Gd (α, elastic) was studied experimentally, and its Debye temperature equals 173 K.
As measured, AlSb (F-43m, sphalerite, from Cv at this temperature, calorimetric, 80 K) is found to have a Debye temperature of 347 K.
Ti (moderate-temperature value) was studied experimentally, and its Debye temperature equals 380 K.
Li (from specific heat at half the Dulong-Petit value, calorimetric) was studied experimentally, and its Debye temperature equals 400 K.
As measured, Mn (measured at about half the Debye temperature) is found to have a Debye temperature of 410 K.
Ni (Debye fit where cv is half the Dulong-Petit value, calorimetric) was studied experimentally, and its Debye temperature equals 375 K.
As measured, TiRh (calorimetric) is found to have a Debye temperature of 383 K.
As measured, Co (low-temperature limit where available, calorimetric) is found to have a Debye temperature of 445 K.
As measured, Fe0.9729Co0.0271 (minor C, Si, Mn, 0.27% Ni impurities, elastic, 298 K) is found to have a Debye temperature of 482 K.
As measured, Sn is found to have a Debye temperature of 170 K.
As measured, Ta (low temperature limit) is found to have a Debye temperature of 240 K.
As measured, Bi (rhombohedral, calorimetric) is found to have a Debye temperature of 120 K.
Sn (limit at 0 K, elastic) was studied experimentally, and its Debye temperature equals 201 K.
La (low-temperature limit, calorimetric) was studied experimentally, and its Debye temperature equals 132 K.
KI (Fm-3m, NaCl structure, elastic, 298 K) was studied experimentally, and its Debye temperature equals 131 K.
Hf (calorimetric, 18.48 K) was studied experimentally, and its Debye temperature equals 208 K.
As measured, CsCl is found to have a Debye temperature of 166 K.
As measured, Ir (for T near half the Debye temperature, calorimetric) is found to have a Debye temperature of 290 K.
As measured, ScB2 (P6/mmm, AlB2 type, corrected value from low-temperature heat capacity, calorimetric) is found to have a Debye temperature of 790 K.
NaCl (from low-temperature T^3 heat capacity, calorimetric) was studied experimentally, and its Debye temperature equals 321 K.
As measured, Hf (calorimetric, 12.28 K) is found to have a Debye temperature of 225 K.
As measured, Na (fitted to electrical resistivity, resistivity) is found to have a Debye temperature of 200 K.
As measured, Fe (α, extrapolated to infinite temperature) is found to have a Debye temperature of 462 K.
As measured, Cu (mostly from very low temperature heat capacity, calorimetric) is found to have a Debye temperature of 343 K.